| compound | cohesive energy [kcal/mol], measured |
|---|---|
| CsBr | 139.7 |
| Mg (heat of sublimation to free atoms, 298 K) | 35.9 |
| Ca (heat of sublimation to free atoms, 298 K) | 45.9 |
| Ni (Fm-3m, fcc, heat of sublimation) | 103 |